composition & method & bond length [Å] \\
\hline
OsSb2 (Pnnm, marcasite/loellingite type, two of the six cation-anion bonds, for Os-Sb, 298 K) & experiment & 2.6 \\
TiO2 (Pbca, brookite, Ti-O(IIb) bond, for Ti-O, 898 K) & experiment & 1.9 \\
PbO2 (rutile type, other two of the six M-X bonds, for Pb-O) & experiment & 2.2 \\
ThSiO4 (I41/amd, thorite, zircon type, longer 4 of 8 bonds, for Th-O) & experiment & 2.5 \\
Na2Mn3Cl8 (R-3m, powder, shorter of two Na-Cl distances, for Na-Cl, 300 K) & experiment & 2.7 \\
PbSe (Fm-3m, NaCl type, for Pb-Se) & experiment & 3 \\
CsNb4Br11 (cross-linking bond in cluster, for Nb-Nb) & experiment & 3 \\
VOSO4 (α, tetragonal, single short bond in distorted MO6 octahedron, for V-O) & experiment & 1.6 \\
ReP4 (orthorhombic, average, P atoms with two P neighbours, for P-P) & experiment & 2.2 \\
Na (P63/mmc, hcp, for Na-Na) & experiment & 3.8 \\
Dy (for Dy-Dy) & experiment & 3.5 \\
PtBr3 (average, Pt(IV) site, for Pt-Br) & experiment & 2.5 \\
Al2O3 (γ, spinel, for Al-O) & experiment & 1.8 \\
SbCl5 (equatorial, for Sb-Cl) & experiment & 2.3 \\
Sc7Cl12N (R-3, for Sc-N) & experiment & 2.3 \\
MgH2 (P42/mnm, α, rutile, apical H of the MgH6 octahedron, for Mg-H) & experiment & 1.9 \\